composition, source, saturation magnetisation [T]
"Ni0.955Cu0.045 (polycrystal, 298 K)", lab-measured, 0.578
"BaFe12O19 (film, M-type hexaferrite, 200 nm MBE film on MgO-buffered 6H-SiC)", lab-measured, 0.41
Fe (in a field of 4 kA/m), lab-measured, 2.136
"Fe2O3 (hematite (α), weak moment from spin canting)", lab-measured, 0.00276